Measured properties

## ZrSiO4 (I41/amd, at 589 nm, zircon, high zircon (not metamict), least principal value)
Experimental results
refractive index: 1.925

## KH2AsO4 (at 656 nm, tetragonal, along c)
Experimental results
refractive index: 1.5146

## PbMoO4 (at 589 nm, wulfenite, in the basal plane)
Experimental results
refractive index: 2.4

## SiO2 (amorphous, film, thermally grown on Si at 1100 °C)
Experimental results
refractive index: 1.462